Measured properties

Experiment gives BaFe12O19 (hexagonal ferrite) a Curie temperature of 450 °C.

Experiments find that Fe (α) has a Curie temperature of 770 °C.

Experiment gives (MnO)26(ZnO)24(Fe2O3)50 (polycrystal) a Curie temperature of 95.5 °C.

Experiments find that CrTe (P63/mmc, B8_1 (NiAs type)) has a Curie temperature of 72 °C.